Fe0.938Si0.062 (3.2% Si by weight, along [110]) | lab-measured | Young's modulus 207 GPa
Au (fcc, commercial purity) | lab-measured | Young's modulus 80 GPa
TaC0.99 (Fm-3m, polycrystal, B1, 298 K) | lab-measured | Young's modulus 560 GPa
Si3N4 (ceramic, hot-pressed, NC-132 grade) | lab-measured | Young's modulus 310 GPa
Zr97Y6O203 (ceramic, tetragonal, 3 mol% Y2O3) | lab-measured | Young's modulus 200 GPa
UO2 (ceramic, 1366 K) | lab-measured | Young's modulus 175 GPa
SiC (ceramic, hot pressed, typical value) | lab-measured | Young's modulus 430 GPa
Si3N4 (ceramic, hot pressed, about 1% Mg and Fe impurities, stress perpendicular to pressing direction, 1073 K) | lab-measured | Young's modulus 280 GPa
Hg0.64Cd0.36Se (film, on GaSb (211)B substrate) | lab-measured | Young's modulus 60 GPa
KGd(WO4)2 (monoclinic, along a) | lab-measured | Young's modulus 115.8 GPa
Mg (P63/mmc, hcp) | lab-measured | Young's modulus 43.8 GPa
Ni (120 K) | lab-measured | Young's modulus 236.4 GPa